The band-gap energy is 0.72 eV for AgTlSe2 and 3.1 eV for Al2Se3.